The bandgap is 2.12 eV for CuY3GeS7 and 1.84 eV for K2EuGeSe5.